{"formula": "NH4H2PO4 (45° Z-cut, length expansion, along [110])", "source": "measured", "Young's modulus [GPa]": 19}
{"formula": "Zr", "source": "measured", "Young's modulus [GPa]": 94}
{"formula": "SiC (ceramic, hot pressed, grade SiC-N)", "source": "measured", "Young's modulus [GPa]": 453}
{"formula": "Al2O3 (whiskers, along whisker axis)", "source": "measured", "Young's modulus [GPa]": 427}
{"formula": "SiC (873 K)", "source": "measured", "Young's modulus [GPa]": 376}
{"formula": "V (Im-3m, bcc, 873 K)", "source": "measured", "Young's modulus [GPa]": 120}
{"formula": "PbZn0.31Nb0.62Ti0.07O3 (1/s11 at constant electric field, along 1 axis)", "source": "measured", "Young's modulus [GPa]": 15}
{"formula": "B4C (ceramic, density 2.51 g/cm3)", "source": "measured", "Young's modulus [GPa]": 440}
{"formula": "Nb0.55Rh0.45 (amorphous, arc-furnace quenched)", "source": "measured", "Young's modulus [GPa]": 226}
{"formula": "Au (polycrystal, annealed, commercial purity)", "source": "measured", "Young's modulus [GPa]": 79}
{"formula": "K", "source": "measured", "Young's modulus [GPa]": 3.5}
{"formula": "V", "source": "measured", "Young's modulus [GPa]": 137}
{"formula": "Ir (fcc)", "source": "measured", "Young's modulus [GPa]": 516}
{"formula": "Ni (whisker)", "source": "measured", "Young's modulus [GPa]": 217}
{"formula": "TaNbHfZrTi", "source": "measured", "Young's modulus [GPa]": 87}
{"formula": "Hg0.69Cd0.31Se (film, on GaSb (211)B substrate)", "source": "measured", "Young's modulus [GPa]": 52}
{"formula": "Pt (298 K)", "source": "measured", "Young's modulus [GPa]": 165}
{"formula": "Ge (computed from single-crystal stiffnesses, along [111])", "source": "measured", "Young's modulus [GPa]": 155}
{"formula": "In (cast)", "source": "measured", "Young's modulus [GPa]": 13}
{"formula": "Al (film, 0.2 um thick, 296 K)", "source": "measured", "Young's modulus [GPa]": 75}
{"formula": "Ti0.6Nb0.4", "source": "measured", "Young's modulus [GPa]": 80}
{"formula": "Al2O3 (sapphire, Berkovich unloading, Poisson's ratio assumed 0.17, 298 K)", "source": "measured", "Young's modulus [GPa]": 487}
{"formula": "BaSnO3 (ceramic, 95% dense, 298 K)", "source": "measured", "Young's modulus [GPa]": 244}
{"formula": "Fe (polycrystal, random orientation)", "source": "measured", "Young's modulus [GPa]": 207}